Experimental results

According to lab measurements, Mo2C (microhardness, 50 g load) has a Vickers hardness of 1500 kgf/mm². In the laboratory, Al2O3 (ceramic, >99% Al2O3, 2.5 kgf load) shows a Vickers hardness of 1450 kgf/mm². According to lab measurements, Tb (hcp, 10 kg load) has a Vickers hardness of 38 kgf/mm². According to lab measurements, Al2O3 (ceramic, HV30, 2 um grain size, 'pure' alumina tool ceramic) has a Vickers hardness of 1620 kgf/mm². In the laboratory, Ge ((100) face, 200 g load, 298 K) shows a Vickers hardness of 930 kgf/mm². According to lab measurements, CoCrFeNi (polycrystal, fcc, conventional alloy, not nanocrystalline) has a Vickers hardness of 106 kgf/mm². In the laboratory, Cr2N (hexagonal) shows a Vickers hardness of 2250 kgf/mm². In the laboratory, Cu0.67Ni0.33 (polycrystal, cube-textured tape annealed at 1000 C, HV0.2) shows a Vickers hardness of 67.7 kgf/mm². According to lab measurements, NbMoTa (Im-3m, polycrystal, bcc, laser-deposited, as-built, porous sample, 298 K) has a Vickers hardness of 459.2 kgf/mm². According to lab measurements, SiC (ceramic, HV1, hot-pressed) has a Vickers hardness of 3500 kgf/mm². In the laboratory, Mo (electron-beam remelted, about 10 ppm O) shows a Vickers hardness of 153 kgf/mm². According to lab measurements, Zn (electrolytically polished) has a Vickers hardness of 35 kgf/mm². In the laboratory, NbTaTiVW (polycrystal, as cast, 298 K) shows a Vickers hardness of 438 kgf/mm². In the laboratory, Mo0.417W0.583 (300 K) shows a Vickers hardness of 287 kgf/mm². According to lab measurements, Ag3AsS3 (proustite, natural mineral, mean) has a Vickers hardness of 123 kgf/mm². According to lab measurements, W (polycrystal, annealed, 99.5 wt% W) has a Vickers hardness of 360 kgf/mm².